Measured properties

[measured] K2SiO3: heat of fusion = 11.5 kcal/mol
[measured] Sb2Te3: heat of fusion = 23.6 kcal/mol
[measured] Bi: heat of fusion = 2.6 kcal/mol
[measured] AgCl: heat of fusion = 3.2 kcal/mol
[measured] NaFeCl4: heat of fusion = 4.3 kcal/mol
[measured] Ho (hexagonal close-packed): heat of fusion = 2.9 kcal/mol
[measured] TlI: heat of fusion = 3.5 kcal/mol
[measured] NiS (α (hexagonal), incongruent melting, from high-temperature enthalpy data): heat of fusion = 7.2 kcal/mol
[measured] AgCl: heat of fusion = 3.15 kcal/mol
[measured] PdCl2: heat of fusion = 4.4 kcal/mol
[measured] Al2O3: heat of fusion = 26.6 kcal/mol
[measured] ErCl3: heat of fusion = 7.8 kcal/mol
[measured] VSi2: heat of fusion = 37.83 kcal/mol
[measured] Kr (solid): heat of fusion = 0.38 kcal/mol
[measured] CaCl2(H2O)6: heat of fusion = 9.64 kcal/mol
[measured] InTe: heat of fusion = 8.6 kcal/mol